What is the band gap of Cr₂N? It has none, as it is a metal. The band gap of CeN is 0 eV, as it is metallic.